[measured] Mg2SiO4 (spinel, Voigt-Reuss-Hill average, 298 K): shear modulus = 119 GPa
[measured] Sc (hcp, 298 K): shear modulus = 31.8 GPa